[lab-measured] DyH3 (hexagonal): unit cell = a = 3.671 Å, c = 6.615 Å
[lab-measured] BaBi0.15Pb0.85O3 (ceramic, perovskite, pseudo-monoclinic cell, pseudo-monoclinic perovskite subcell, a = c, 293 K): unit cell = a = 4.277 Å, b = 4.263 Å, c = 4.277 Å
[lab-measured] CrCuS4Sn (Fd-3m, spinel): unit cell = a = 10.17 Å
[lab-measured] Na0.6ReO3 (Na content approximate): unit cell = a = 3.83 Å
[lab-measured] La3InS6 (La3InS6 type): unit cell = c = 4.09 Å
[lab-measured] Zn3(PO4)2(H2O)4 (hopeite): unit cell = a = 10.553 Å, b = 18.199 Å, c = 5.031 Å
[lab-measured] TiSi (orthorhombic): unit cell = a = 3.611 Å, b = 4.96 Å
[lab-measured] Nb3Sn (Pm-3n, beta-W type, constant across 50-90 at.% Nb samples): unit cell = a = 5.291 Å
[lab-measured] MgSO4 (orthorhombic): unit cell = a = 5.182 Å, b = 7.893 Å, c = 6.506 Å
[lab-measured] K5Nd(MoO4)4 (R-3m, palmierite, hexagonal axes): unit cell = a = 5.97 Å
[lab-measured] NiSeTe (P-3m1, kitkaite): unit cell = a = 3.716 Å, c = 5.126 Å
[lab-measured] Ag8SnSe6 (orthorhombic): unit cell = b = 7.822 Å
[lab-measured] CdIn2Se4 (I-4, β): unit cell = a = 5.81 Å, c = 11.62 Å
[lab-measured] Li2ZnSb (F-43m, CuHg2Ti type, Zn/Li disordered on two sites): unit cell = a = 6.472 Å
[lab-measured] V2O5 (orthorhombic): unit cell = a = 11.48 Å, b = 4.36 Å, c = 3.55 Å
[lab-measured] NaFeBP2O8(H2O)3 (hexagonal): unit cell = c = 15.931 Å
[lab-measured] UP2O7 (K6_1): unit cell = a = 8.61 Å
[lab-measured] CuN3: unit cell = a = 8.65 Å, c = 5.59 Å
[lab-measured] Mg12Nd (I4/mmm, Mn12Th type): unit cell = a = 10.3 Å
[lab-measured] K2WO4 (P-3m1, hexagonal, high-temperature phase, above 435 C): unit cell = a = 6.3 Å, c = 7.92 Å
[lab-measured] Rb2KC60 (powder, fcc, nominal composition, sample 1): unit cell = a = 14.336 Å
[lab-measured] InAsO4(H2O)2 (orthorhombic, axis setting with b < c < a): unit cell = c = 10.341 Å
[lab-measured] Al4.357Mn0.243Si1.400O9.700 (mullite, Mn3+, formula from wt% analysis): unit cell = a = 7.563 Å, b = 7.721 Å, c = 2.883 Å
[lab-measured] (NH4)2Te(S2O3)2 (monoclinic): unit cell = a = 5.03 Å, b = 18.9 Å, c = 11.61 Å